{"formula": "Ca9Ni(PO4)6F2 (P63/m, apatite)", "source": "experimental", "unit cell": "a = 9.36 Å, c = 6.87 Å"}